Experimental results

- Ti2O3 (film, Ti 2p3/2, fitted component of mixed oxynitrided surface layer, for Ti): core-level binding energy (lab-measured) 456.96 eV
- Ga2O3 (film, 3d, referenced to C 1s at 284.8 eV, for Ga): core-level binding energy (lab-measured) 20.3 eV
- GaAs (3d, for Ga): core-level binding energy (lab-measured) 19.3 eV
- MnBi4Te7 (3d5/2, for Te): core-level binding energy (lab-measured) 572.26 eV
- Ti (3p, for Ti): core-level binding energy (lab-measured) 32.5 eV
- Te(OH)6 (3d5/2, for Te): core-level binding energy (lab-measured) 577.1 eV
- MoSe2 (Mo 3d5/2, for Mo): core-level binding energy (lab-measured) 228.3 eV
- Pa (4f5/2, for Pa): core-level binding energy (lab-measured) 371 eV